Laboratory data

NaBr (cubic) by measurement -> heat capacity 51.92 J/(mol K)
BaO (Fm-3m, rock salt, 293 K) by measurement -> heat capacity 46 J/(mol K)
Cr (300 K) by measurement -> heat capacity 23.7 J/(mol K)
CuBr (298.15 K) by measurement -> heat capacity 54.74 J/(mol K)
MgSiO3 (garnet, from fit to measured heat capacities, 298 K) by measurement -> heat capacity 79.9 J/(mol K)
Pt by measurement -> heat capacity 25.3 J/(mol K)
As2O3 (298 K) by measurement -> heat capacity 95.7 J/(mol K)
HfC (ceramic) by measurement -> heat capacity 36.2 J/(mol K)
Al (mean over temperature range, 273 to 373 K) by measurement -> heat capacity 24.67 J/(mol K)
Hf (298 K) by measurement -> heat capacity 25.69 J/(mol K)
Cs (300 K) by measurement -> heat capacity 31.5 J/(mol K)
TaB2 (P6/mmm, hexagonal, 298 K) by measurement -> heat capacity 48.1 J/(mol K)
Sb2Se3 (Pnma, 298 K) by measurement -> heat capacity 127 J/(mol K)
CoS by measurement -> heat capacity 47.64 J/(mol K)
Ge (293 K) by measurement -> heat capacity 22 J/(mol K)
UO2 (298 K) by measurement -> heat capacity 63.6 J/(mol K)
Ni (fcc, 293 K) by measurement -> heat capacity 26.3 J/(mol K)
KMg3(AlSi3O10)(OH)2 (phlogopite, 298.15 K) by measurement -> heat capacity 355.1 J/(mol K)
Ti (298 K) by measurement -> heat capacity 24.93 J/(mol K)
AlN (ceramic) by measurement -> heat capacity 30.8 J/(mol K)
FeO (298 K) by measurement -> heat capacity 49.95 J/(mol K)
Mn (293 to 373 K) by measurement -> heat capacity 27.83 J/(mol K)
C (Fd-3m, diamond) by measurement -> heat capacity 6.155 J/(mol K)
SiO2 (amorphous, vitreous, 298 K) by measurement -> heat capacity 44.4 J/(mol K)